When CsH (cubic, 298 K) is measured, the formation enthalpy is -54 kJ/mol.
When NaAlSi3O8 (albite, 298 K) is measured, the formation enthalpy is -3930 kJ/mol.
Researchers measured Ca3N2 (298 K) and found that its formation enthalpy is -435 kJ/mol.
When UTeO5 (298.15 K) is measured, the formation enthalpy is -1600 kJ/mol.
Researchers measured CuFeS2 (tetragonal, 298 K) and found that its formation enthalpy is -190 kJ/mol.
When DyCl3(H2O)6 (298 K) is measured, the formation enthalpy is -2860 kJ/mol.
Researchers measured Hg2I2 (yellow, 298.16 K) and found that its formation enthalpy is -121 kJ/mol.
Researchers measured GaP (F-43m, zincblende, 300 K) and found that its formation enthalpy is -102 kJ/mol.
When AgOCN (298.15 K) is measured, the formation enthalpy is -88 kJ/mol.
When Tb2O3 (C-type) is measured, the formation enthalpy is -1860 kJ/mol.
Researchers measured NH4ClO3 (solid) and found that its formation enthalpy is -272 kJ/mol.
Researchers measured Sr(NO3)2 (298 K) and found that its formation enthalpy is -977 kJ/mol.